Laboratory data

composition & method & Pockels coefficient [pm/V] \\
\hline
KH2PO4 (r63) & experiment & -10.7 \\
CdS (P63mc, at 630 nm, wurtzite, r13, clamped, opposite sign to r33) & experiment & 1.1 \\
LiNbO3 (at 1150 nm, effective rc = r33-(n1/n3)^3 r13, unclamped) & experiment & 17 \\
CdS (at 1150 nm, r33, 298 K) & experiment & 3.2 \\